Reported measurements

Measurements on GaAs (light holes) yield a hole mass of 0.07 m_e.